Values from experiment

composition, source, bulk modulus [GPa]
"Mg1.82Fe0.18SiO4 (wadsleyite (β), adiabatic)", lab-measured, 166
"KCl (Fm-3m, rock salt, adiabatic, 295 K)", lab-measured, 18
"Cr2O3 (R-3c, eskolaite)", lab-measured, 238
"Er (isothermal, 298 K)", lab-measured, 45
TiO2, lab-measured, 208
"Mg2SiO4 (olivine, 298 K)", lab-measured, 128
"GaSb (F-43m, zincblende)", lab-measured, 57
"CaF2 (Fm-3m, fluorite)", lab-measured, 86
"MgSiO3 (bridgmanite, adiabatic)", lab-measured, 246
Fe2SiO4 (fayalite), lab-measured, 138
"InSb (from single-crystal elastic constants, 77.6 K)", lab-measured, 48
"Mg2SiO4 (Pnma, forsterite (olivine), adiabatic, average of single-crystal data)", lab-measured, 129